Laboratory data

Pr2O3 | measured | Curie-Weiss temperature -71 K
NdCrO3 (Pnma) | measured | Curie-Weiss temperature -292 K
Co0.2Zn1.8SnO4 (Fd-3m, spinel, fit 150-873 K) | measured | Curie-Weiss temperature 0 K
NiCl2 (Curie-Weiss fit above 540 K) | measured | Curie-Weiss temperature 28 K
CsMoF6 | measured | Curie-Weiss temperature -224 K
Bi0.5Ca0.25Pb0.25Fe0.5Mn0.25Ti0.25O3 (ceramic, double perovskite) | measured | Curie-Weiss temperature 148 K
Li0.1Mn0.9Se (Fm-3m, NaCl type) | measured | Curie-Weiss temperature 55 K
(Au0.95Pd0.05)2Mn (polycrystal) | measured | Curie-Weiss temperature 362 K
Tb (α, fit 275-375 K) | measured | Curie-Weiss temperature 237 K
TmSe0.45Te0.55 | measured | Curie-Weiss temperature -2 K
Er2PdSi3 | measured | Curie-Weiss temperature 6 K
MnSe (fcc Mn sublattice, approximate) | measured | Curie-Weiss temperature -435 K